Reported measurements

composition & method & superconducting temperature [K] \\
\hline
Ba0.6K0.4BiO3 (perovskite) & experiment & 30 \\
PbMo6S6O2 (PbMo6S8 type) & experiment & 11.7 \\
Ti0.92Mo0.05Al0.03 (martensite, annealed and quenched, transition midpoint) & experiment & 2.8 \\
YBa2Cu3O7 (ceramic, oxygen content printed only as Ox) & experiment & 92 \\
Nb (film, electrodeposited coating from molten salt) & experiment & 9.2 \\
Nb0.254Ti0.696Mo0.05 (bcc, quenched from 1100 C) & experiment & 7.4 \\
Yb0.15Tm0.85Ni2B2C & experiment & 2 \\
NbC0.977 (Fm-3m, NaCl type) & experiment & 11.1 \\
Mo3(Se0.6S0.4)4 (Mo3Se4 type, upper end of transition width, zero pressure) & experiment & 1.99 \\
NbReSi (TiFeSi type, oI36) & experiment & 5.1 \\
Tl2Ba2Ca3Cu4O12 (Tl2234) & experiment & 112 \\
La1.87Sr0.13CuO4 (oxygen-deficient, delta unspecified; nearly tetragonal untwinned sample) & experiment & 21 \\
V & experiment & 5.46 \\
La1.89Ce0.11CuO4 (film, epitaxially strained film on SrTiO3) & experiment & 18 \\
Tl2Ba2Ca2Cu3O10 (ceramic, 2223, tetragonal, zero resistance; annealed 2 h at 750 C in sealed evacuated quartz; nominal Tl1.7Ba2Ca2.3Cu3Oz) & experiment & 120.6 \\
HgBa2CuO4 (P4/mmm, Hg-1201) & experiment & 94 \\
ZrB12 & experiment & 6.4 \\
La (β) & experiment & 5.91 \\
Li2Pt3B (P4332, cubic) & experiment & 2.17 \\
HoBa2Cu3O7 (oxygen-annealed) & experiment & 93 \\
Th (α) & experiment & 1.368 \\
YBa2Cu3O6.95 (orthorhombic 123, approximate, value for the 123 family) & experiment & 90 \\
Tl2Ba2Ca3Cu4O12 (2234, ideal formula) & experiment & 119 \\
Sn90Cu10 (amorphous, film) & experiment & 6.76 \\